Values from experiment

NaO3 (within ozonide ion, for O-O) by measurement -> bond length 1.353 Å
ErGa4Ti2 (I4/mmm, powder, YbMo2Al4 type, for Ti-Ti) by measurement -> bond length 2.74 Å
LiGaGe (P63mc, hP6-LiGaGe type, for Li-Ga) by measurement -> bond length 2.727 Å
ZnO (P63mc, wurtzite, for Zn-O) by measurement -> bond length 1.9809 Å
Cs2Hg3Se4 (Ibam, high-pressure phase, Ibam, two-coordinate Hg2 site, for Hg-Se) by measurement -> bond length 2.46 Å
TiAs (P63/mmc, TiP type, for Ti-As) by measurement -> bond length 2.6 Å
Ti3SiC2 (Ti3SiC2 type, for Ti-Si) by measurement -> bond length 2.696 Å
KFeF3 (mean octahedral M-X distance, for Fe-F) by measurement -> bond length 2.06 Å
La0.9Ca0.1MnO3 (La-O2 bond, for La-O) by measurement -> bond length 2.484 Å
PbFCl (PbFCl type, for Pb-F) by measurement -> bond length 2.52 Å
Nd0.9Eu0.1CrO3 (Pnma, polycrystal, orthorhombic perovskite, Cr-O2 bond, for Cr-O) by measurement -> bond length 1.901 Å
Bi4(SiO4)3 (eulytite, shortest of two Bi-O distances, for Bi-O) by measurement -> bond length 2.15 Å